Laboratory data

composition & method & unit cell \\
\hline
FeB (B27, low-temperature form) & experiment & a = 5.506 Å, b = 4.061 Å, c = 2.952 Å \\
LaCu2Mg (P63/mmc, ZrPt2Al type) & experiment & a = 4.67 Å, c = 8.873 Å \\
CoO (1473 K) & experiment & a = 4.331 Å \\
Dy2Si2O7 (orthorhombic) & experiment & a = 13.74 Å, b = 5.012 Å, c = 8.26 Å \\
Ca3Li0.3Nb1.8Ga2.9O12 (Ia-3d, garnet, fiber crystal, melt composition) & experiment & a = 12.54 Å \\
Sr2CdGe2OS6 (tetragonal) & experiment & c = 6.18 Å \\
K2Zn(CN)4 (Fd-3m, spinel) & experiment & a = 12.565 Å \\
HoNi2B2C (powder, body-centered tetragonal, 10 K) & experiment & a = 3.509 Å, c = 10.527 Å \\
Si3N4 (P63/m, ceramic, β, sintered with BeO addition) & experiment & a = 7.607 Å, c = 2.91 Å \\
CaNd0.5Ta0.5O3 (monoclinic perovskite) & experiment & a = 4.05 Å, b = 4.05 Å, c = 4.05 Å \\
Fe0.976Pd0.024 (α) & experiment & a = 2.879 Å \\
Cd(OH)1.33Br0.67 (P-3m1, C6 type) & experiment & a = 3.61 Å, c = 6.01 Å \\
Al0.91Sc0.09N (P63mc, film, wurtzite, as-grown epitaxial film on sapphire, 298 K) & experiment & a = 3.136 Å, c = 4.983 Å \\
Ba(UO2)2(PO4)2(H2O)6 (meta-uranocircite) & experiment & a = 9.789 Å, b = 9.882 Å \\
MgIn2S4 (Fd-3m, spinel) & experiment & a = 10.687 Å \\
Fe0.929O (Fm-3m, rock-salt) & experiment & a = 4.291 Å \\